Reported measurements

composition, source, unit cell
"Ca2.96Mg0.03Al0.02Si0.99O5 (powder, T3 triclinic)", lab-measured, "a = 11.639 Å, b = 14.172 Å, c = 13.643 Å"
"IrAl (Pm-3m, B2)", lab-measured, a = 2.977 Å
ZnMoTeO6 (orthorhombic), lab-measured, b = 5.044 Å
"Li1.5Si9.75Al2.25O0.75N15.25 (α′-sialon, upper solubility limit, 2x = 1.50)", lab-measured, "a = 7.836 Å, c = 5.687 Å"
Tl2Mo2O7 (monoclinic), lab-measured, "a = 8.426 Å, b = 5.694 Å, c = 7.934 Å"
"BAs (F-43m, zincblende, 298 K)", lab-measured, a = 4.78 Å
"GeP (GaTe type, monoclinic)", lab-measured, "a = 15.14 Å, b = 3.638 Å, c = 9.19 Å"
"SrFe0.34Ti0.66O3 (powder, cubic perovskite, annealed in air, 298 K)", lab-measured, a = 3.901 Å
"Fe (Fm-3m, fcc, metastable fcc phase)", lab-measured, a = 3.59 Å
"FeTe (P63/mmc, NiAs type)", lab-measured, "a = 3.81 Å, c = 5.68 Å"
LiCl (298 K), lab-measured, a = 5.13 Å
Gd (hcp), lab-measured, "a = 3.636 Å, c = 5.783 Å"
Mg5Ga2, lab-measured, "a = 13.75 Å, b = 7.03 Å, c = 6.03 Å"
Ba2.62Pb1.38Sb4S10, lab-measured, "a = 8.84 Å, b = 8.204 Å, c = 26.762 Å"
"LaSCl (powder, orthorhombic, α-CeSI type)", lab-measured, "a = 7.04 Å, b = 13.69 Å, c = 6.83 Å"
RbNd(SO4)2(H2O)4 (powder), lab-measured, "a = 6.629 Å, b = 18.963 Å, c = 8.736 Å"
"Au0.248Cu0.752 (Pm-3m, AuCu3 type, ordered, similar composition, 300 K)", lab-measured, a = 3.747 Å
"Ni20Hf3B6 (Fm-3m, Cr23C6 type (tau))", lab-measured, a = 10.649 Å
"MnSn2 (I4/mcm, CuAl2 (C16) type)", lab-measured, a = 6.659 Å
Ca2P2O7(H2O)2, lab-measured, "a = 7.365 Å, b = 8.287 Å, c = 6.691 Å"
Ni2PSn (Ni2PSn type), lab-measured, c = 5.088 Å
"GaN (film, compressively strained epilayer, 73% relaxed, MBE)", lab-measured, "a = 3.158 Å, c = 5.204 Å"
"Mg2.08Si1.16O2.8(OH)3.2 (R-3m, phase E)", lab-measured, "a = 2.975 Å, c = 13.908 Å"
"Pb10(AsO4)6(OH)2 (P63/m, apatite)", lab-measured, "a = 10.154 Å, c = 7.515 Å"